When Sb (298 K) is measured, the resistivity is 41.8 μΩ cm.
Researchers measured Ag (273 K) and found that its resistivity is 1.506 μΩ cm.
When Gd (α (hcp), 298 K) is measured, the resistivity is 131 μΩ cm.
When Ce2C3 (I-43d, polycrystal, Pu2C3 type, arc-melted, 293 K) is measured, the resistivity is 398 μΩ cm.
When Cu (oxygen-free copper) is measured, the resistivity is 1.71 μΩ cm.
When Cu (annealed, 310 K) is measured, the resistivity is 1.838 μΩ cm.
Researchers measured TiN (Fm-3m, sodium chloride structure, single-crystal film deposited at high temperature on MgO) and found that its resistivity is 18.5 μΩ cm.
Researchers measured WC (δ-WC, hexagonal) and found that its resistivity is 20 μΩ cm.
When Pu (monoclinic) is measured, the resistivity is 141.4 μΩ cm.
When Y (298 K) is measured, the resistivity is 65 μΩ cm.
When YB4 (ceramic, sintered) is measured, the resistivity is 35.3 μΩ cm.
Researchers measured Sb (773 K) and found that its resistivity is 154 μΩ cm.
Researchers measured Fe (pure) and found that its resistivity is 9.65 μΩ cm.
Researchers measured Cu0.67Zn0.24Al0.09 (Cu-25.9Zn-4.0Al by weight) and found that its resistivity is 9 μΩ cm.
Researchers measured Ni0.8051Fe0.1587Mo0.0159Cr0.0203 and found that its resistivity is 64 μΩ cm.
When V (bcc, 273 K) is measured, the resistivity is 18.2 μΩ cm.
When Re (373 K) is measured, the resistivity is 25 μΩ cm.
When ZrB12 (Fm-3m, UB12 type, 293 K) is measured, the resistivity is 22 μΩ cm.
Researchers measured Co (conductivity, 473 K) and found that its resistivity is 16 μΩ cm.
When Cu0.715Pd0.285 (400 K) is measured, the resistivity is 22.69 μΩ cm.
When Nd (273 K) is measured, the resistivity is 71.8 μΩ cm.
When Co (solid at melting point, 1766 K) is measured, the resistivity is 97 μΩ cm.
Researchers measured Cu0.0464Ni0.9536 (273 K) and found that its resistivity is 11.49 μΩ cm.
Researchers measured Cu0.2836Ni0.7164 (400 K) and found that its resistivity is 45.4 μΩ cm.
Researchers measured Cu and found that its resistivity is 1.6667 μΩ cm.
When Ca12Al14O32 (C12A7 electride, conductivity, electron-doped electride, Czochralski grown, 300 K) is measured, the resistivity is 666.7 μΩ cm.
When Fe (373 K) is measured, the resistivity is 14.5 μΩ cm.
When Fe0.651Ni0.337Mo0.012 (2 wt% Mo, 34.5 wt% Ni, balance Fe; rolled and annealed) is measured, the resistivity is 90 μΩ cm.
Researchers measured Pt (defect contribution subtracted, 298 K) and found that its resistivity is 10.4 μΩ cm.
When Al (99.5% purity, soft, 293 K) is measured, the resistivity is 2.86 μΩ cm.
When Gd4Sb3 (anti D7_3) is measured, the resistivity is 220 μΩ cm.
Researchers measured La1.85Sr0.15CuO4 (300 K) and found that its resistivity is 2700 μΩ cm.